Values from experiment

## La0.7Ca0.3MnO3 (film, approximate, 25 nm thick film on SrTiO3 (001), 10 K)
Measured results
saturation magnetisation: 0.5 T

## Fe0.912Si0.088 (4.6% Si by weight)
Measured results
saturation magnetisation: 1.9 T

## (Ni0.8Fe0.2)0.95Dy0.05 (film, 30 nm sputtered film on glass, Ta cap)
Measured results
saturation magnetisation: 0.7 T

## Fe (polycrystal, technically pure soft iron)
Measured results
saturation magnetisation: 2.1 T

## Y2Fe17 (P63/mmc, Th2Ni17 type, 4.2 K)
Measured results
saturation magnetisation: 1.6 T

## CrO2 (P42/mnm, rutile)
Measured results
saturation magnetisation: 0.84 T

## Fe0.980Si0.020
Measured results
saturation magnetisation: 2.1 T

## Fe0.798Al0.202 (slow-cooled to room temperature)
Measured results
saturation magnetisation: 1.4 T

## Fe
Measured results
saturation magnetisation: 2.1 T

## Gd3Fe5O12 (garnet, 295 K)
Measured results
saturation magnetisation: 0.0056 T

## Mn1.4Fe1.6O4 (195 K)
Measured results
saturation magnetisation: 0.44 T

## Sm2Fe17N2.6 (nitrogen content approximate, 298 K)
Measured results
saturation magnetisation: 1.5 T

## SrAlFe10.8O19 (magnetoplumbite, M-type)
Measured results
saturation magnetisation: 0.21 T

## Gd3Fe5O12 (garnet, 298 K)
Measured results
saturation magnetisation: 0.013 T

## Fe78B13Si9 (amorphous, metallic glass, saturation induction)
Measured results
saturation magnetisation: 1.6 T

## La5Co19
Measured results
saturation magnetisation: 0.62 T

## MnAlGe
Measured results
saturation magnetisation: 0.36 T

## Y1.75Eu0.10Tm0.30Ca0.85Fe4.15Ge0.85O12 (Ia-3d, film, garnet, nominal composition, LPE film)
Measured results
saturation magnetisation: 0.027 T

## YbFeO3 (orthoferrite, weak net moment of canted antiferromagnet)
Measured results
saturation magnetisation: 0.014 T

## Sm3Fe5O12 (garnet, 295 K)
Measured results
saturation magnetisation: 0.17 T

## Co (hcp)
Measured results
saturation magnetisation: 1.8 T

## Fe (Im-3m, bcc (α), 0 K)
Measured results
saturation magnetisation: 2.2 T

## Ag5MnAl (298 K)
Measured results
saturation magnetisation: 0.088 T

## Gd0.31(Fe0.77Co0.23)0.69 (amorphous, film, evaporated film, 298 K)
Measured results
saturation magnetisation: 0.3 T